Fe (α, for Fe-Fe) | lab-measured | bond length 2.5 Å
Cs2(Ni(H2O)6)3(HPO3)4 (C2/m, mean over the coordination polyhedron, for P-H) | lab-measured | bond length 1.322 Å